{"formula": "Pd (for H)", "source": "measured", "activation energy of diffusion [eV]": 0.2428}
{"formula": "Ge (intrinsic diffusion, for Sb, 873 to 1193 K)", "source": "measured", "activation energy of diffusion [eV]": 2.55}
{"formula": "Ge (diamond, self-diffusion, for Ge)", "source": "measured", "activation energy of diffusion [eV]": 3}
{"formula": "CdTe (for In, 923 to 1273 K)", "source": "measured", "activation energy of diffusion [eV]": 1.61}
{"formula": "Mo2C (for C, 1453 to 2003 K)", "source": "measured", "activation energy of diffusion [eV]": 4.1196}
{"formula": "Si (intrinsic diffusion, for B)", "source": "measured", "activation energy of diffusion [eV]": 3.59}
{"formula": "SiC (P63mc, 4H, for C, 2123 to 2573 K)", "source": "measured", "activation energy of diffusion [eV]": 7.41}
{"formula": "Si (low dopant concentration, for Sb, 1473 to 1673 K)", "source": "measured", "activation energy of diffusion [eV]": 3.9}